Reported measurements

- PtS (tetragonal): formation enthalpy (lab-measured) -82 kJ/mol
- PBr5 (298 K): formation enthalpy (lab-measured) -269.6 kJ/mol
- CaS (298 K): formation enthalpy (lab-measured) -473 kJ/mol
- LiBr (298 K): formation enthalpy (lab-measured) -350.9 kJ/mol
- CaAl2Si2O8(H2O)2 (lawsonite): formation enthalpy (lab-measured) -4858.5 kJ/mol
- Ag2CrO4 (298 K): formation enthalpy (lab-measured) -732 kJ/mol
- FeS (α, 298 K): formation enthalpy (lab-measured) -100 kJ/mol
- WCl5 (298 K): formation enthalpy (lab-measured) -512.96 kJ/mol
- Na2S2O3(H2O)5 (monoclinic, 298 K): formation enthalpy (lab-measured) -2602 kJ/mol
- TaC (Fm-3m, rock-salt, 298 K): formation enthalpy (lab-measured) -144.8 kJ/mol
- MgO (from enthalpy of combustion of the metal): formation enthalpy (lab-measured) -601.2 kJ/mol
- H1.08UO3 (α, 298 K): formation enthalpy (lab-measured) -1301.7 kJ/mol